[experimental] W (200 K): resistivity = 3.2 μΩ cm
[experimental] Ni (99% purity, annealed): resistivity = 7 μΩ cm